Values from experiment

compound	core-level binding energy (measured) [eV]
CsF (4p3/2, for Cs)	159.6